Task: give the experimental result for K0.30MoO3 (blue bronze).
Answer: monoclinic angle β 117.5 °

Task: give the experimental result for MnZn13 (ξ, monoclinic).
Answer: monoclinic angle β 127.78 °

Task: give the experimental result for Pd5B2 (Mn5C2 type).
Answer: monoclinic angle β 97.03 °

Task: give the experimental result for Zn2Fe(PO4)2(H2O)4 (phosphophyllite).
Answer: monoclinic angle β 121.14 °

Q: What monoclinic angle β has been measured for Bi0.80Tb0.20FeO3 (ceramic, GdFeO3-type orthorhombic, monoclinic perovskite subcell, monoclinic perovskite subcell, nominal composition, coexists with rhombohedral phase, 298 K)?
A: 92.08 °.

Q: What monoclinic angle β has been measured for ReCl4 (monoclinic)?
A: 93.17 °.

Q: What monoclinic angle β has been measured for Bi38O42(SO4)15 (leguernite)?
A: 99.2 °.

Task: give the experimental result for Ni2As2O7 (powder, β, thortveitite type, β-form, not the room-temperature α-form).
Answer: monoclinic angle β 103.19 °

Task: give the experimental result for NaBePO4 (beryllonite).
Answer: monoclinic angle β 90 °

Q: What monoclinic angle β has been measured for KMoP2O7 (NaFeP2O7 (I) type)?
A: 106.88 °.

Task: give the experimental result for CaMnMg2Fe2(PO4)4(OH)2(H2O)8 (jahnsite-(CaMnMg)).
Answer: monoclinic angle β 110.16 °

Task: give the experimental result for MoOF4.
Answer: monoclinic angle β 91.7 °

Task: give the experimental result for Pb3(TeO3)2Br2 (powder, monoclinic).
Answer: monoclinic angle β 104.25 °

Task: give the experimental result for Zr(HPO4)2(H2O)2 (γ-ZrP).
Answer: monoclinic angle β 93.94 °

Task: give the experimental result for Ho4Al2O9.
Answer: monoclinic angle β 108.1 °

Task: give the experimental result for CdSiO3.
Answer: monoclinic angle β 94.8 °

Q: What monoclinic angle β has been measured for Se (δ (monoclinic))?
A: 127.82 °.

Q: What monoclinic angle β has been measured for NaFeGe2O6 (powder, pyroxene, monoclinic C2/c, 300 K)?
A: 107.59 °.

Task: give the experimental result for Eu2(WO4)3 (monoclinic).
Answer: monoclinic angle β 109.63 °

Q: What monoclinic angle β has been measured for OsBiSe (arsenopyrite type, 298 K)?
A: 113.8 °.

Task: give the experimental result for Ag2MnSnS4 (monoclinic).
Answer: monoclinic angle β 90 °

Q: What monoclinic angle β has been measured for MnWO4 (powder, NiWO4 type, 298 K)?
A: 91.16 °.

Q: What monoclinic angle β has been measured for Nd(OH)2NO3?
A: 98.18 °.

Task: give the experimental result for Ce3Fe27.5V1.5H6.5 (powder).
Answer: monoclinic angle β 96.99 °

Q: What monoclinic angle β has been measured for Mg0.29Mn2O4(H2O)1.7 (monoclinic)?
A: 96.6 °.

Task: give the experimental result for Ti50Pd42Fe8 (9R martensite, monoclinic).
Answer: monoclinic angle β 85 °

Q: What monoclinic angle β has been measured for SrAl2O4 (powder, monoclinic)?
A: 93.4 °.

Task: give the experimental result for Ca2Al(PO4)2(OH) (bearthite).
Answer: monoclinic angle β 112.57 °

Task: give the experimental result for Cs2ZnSn3S8 (α, monoclinic).
Answer: monoclinic angle β 94.796 °

Task: give the experimental result for ScPO4(H2O)2 (kolbeckite, P21/n setting).
Answer: monoclinic angle β 90.7 °

Task: give the experimental result for Li2SnSe3 (monoclinic).
Answer: monoclinic angle β 120.96 °

Task: give the experimental result for Na2Cu4S3 (monoclinic).
Answer: monoclinic angle β 107.6 °